Measured properties

Task: give the experimental result for InSb (F-43m, zincblende, 300 K).
Answer: electron mass 0.012 m_e

Task: give the experimental result for AlAs (X-point minimum, transverse).
Answer: electron mass 0.19 m_e

Q: What electron mass has been measured for ZnO (298 K)?
A: 0.3 m_e.

Q: What electron mass has been measured for PbTe (conductivity (electric-susceptibility) mass, doped samples, 77 K)?
A: 0.05 m_e.

Q: What electron mass has been measured for HgTe (Γ8 band, 4.4 K)?
A: 0.031 m_e.

Q: What electron mass has been measured for SiC (3C, transverse, 300 K)?
A: 0.25 m_e.

Task: give the experimental result for InSb (zone centre).
Answer: electron mass 0.013 m_e

Q: What electron mass has been measured for GaAs (Gamma valley)?
A: 0.065 m_e.